## BaBiO3 (indirect exciton, n=1, Ba/Bi ratio 1.05, 300 K)
Experimental results
exciton binding energy: 0.254 eV

## NaCl (Frenkel exciton, approximate, band gap minus absorption peak energy, 300 K)
Experimental results
exciton binding energy: 0.9 eV

## Ne (solid, n=1 Frenkel exciton)
Experimental results
exciton binding energy: 4.1 eV

## NaCl
Experimental results
exciton binding energy: 0.9 eV

## ZnS (P63mc, wurtzite, A exciton, low temperature)
Experimental results
exciton binding energy: 0.0401 eV

## CdI2 (metastable exciton X1 near 6 eV, above the fundamental edge)
Experimental results
exciton binding energy: 0.17 eV

## CdS (excitons A and B, 4.2 K)
Experimental results
exciton binding energy: 0.028 eV

## NaCl (298 K)
Experimental results
exciton binding energy: 0.8 eV